[measured] NH4Br (cubic, 298 K): density = 2429 kg/m³
[measured] TiO2 (P42/mnm, rutile): density = 4240 kg/m³
[measured] Mo2C (hexagonal): density = 9180 kg/m³
[measured] Ce (600 K): density = 6820 kg/m³
[measured] Ta2C (P63/mmc, Fe2N type): density = 15100 kg/m³
[measured] Tl (400 K): density = 11730 kg/m³
[measured] W2N (Pm-3m, Fe4N type): density = 17700 kg/m³
[measured] HgO (red): density = 11140 kg/m³
[measured] CoI2 (298 K): density = 5860 kg/m³
[measured] K3Fe(CN)6 (298 K): density = 1850 kg/m³
[measured] ZrSiO4 (zircon): density = 4670 kg/m³
[measured] Al2O3 (ceramic, typical engineering ceramic): density = 3900 kg/m³
[measured] Er2Ti2O7 (Fd-3m): density = 7000 kg/m³
[measured] MgAl2O4 (spinel): density = 3581 kg/m³
[measured] HfO2 (tetragonal): density = 10010 kg/m³
[measured] MgSiO3 (R-3, ilmenite): density = 3813 kg/m³